compound, source, Curie-Weiss temperature [K]
GdCl3, experimental, 2.3
"Ce (polycrystal, 100th cooling, mixed gamma-fcc and dhcp phases)", experimental, -38
Co0.03Cu0.97, experimental, -32
"Y3Fe5O12 (amorphous, roller-quenched flakes, under 3% crystalline)", experimental, -500
"Ba2NaOsO6 (Fm-3m, double perovskite)", experimental, -10
Sr8Fe3N8 (monoclinic Sr8[FeN3]2[FeN2]), experimental, -55
HoAl2, experimental, 30
GdFeO3 (Pnma), experimental, -4.3
"EuFe4Sb12 (Im-3, filled skutterudite)", experimental, -18
"U0.7Y0.3Ga2 (P6/mmm, AlB2 type)", experimental, 59
"CoO (very approximate, Curie-Weiss law poorly obeyed)", experimental, -300
Ce5Rh4, experimental, -200
Mn0.60Rh0.40, experimental, 403
TbCu2Ge2, experimental, -21.5
Gd2S3 (Pnma), experimental, -8
"MnS (Fm-3m, α)", experimental, -465